Measured properties

compound & method & core-level binding energy [eV] \\
\hline
In2O3 (3d3/2, for In) & experiment & 452.3 \\
Co(OH)2 (2p, surface film on WC-10Co-4Cr coating after aqueous exposure, for Co) & experiment & 781 \\
Al2O3 (film, Al 2p, ALD film, for Al) & experiment & 74.32 \\
CaF2 (2p3/2, for Ca) & experiment & 347.7 \\